[measured] Si (for B, 1373 K): solid solubility = 2.5e+20 per cm³